Reported measurements

formula	density (experimental) [g/cm³]
Ce2Ba3(CO3)5F2 (barium-parisite (cebaite), hexagonal, natural mineral, Ce about half of rare earths, rest mainly La and Nd)	4.46
As4S3 (Pnma, α-dimorphite, X-ray density)	3.57
Fe (commercial-purity iron)	7.87
Pu (isotope Pu-239)	19.6
HgS (α' (black))	7.7
N2 (α, 20.6 K)	1.0265
ZrSiO4 (zircon, specific gravity of natural mineral)	4.69
CsInGeSnSe6 (calculated from X-ray cell)	4.891
Mg1.834Fe0.166SiO4 (olivine, 298 K)	3.324
MoF6 (cubic, bcc, 278 K)	2.88
(NH4)3(ClO4)(CrO4)	1.995
TlAl(SO4)2(H2O)12 (alum)	2.33
PbS (galena)	7.598
Ca2SiO4 (P63mc, α)	3.053
Bi2Mn4O10 (Pbam)	7.121
Pt0.779Rh0.221	19.64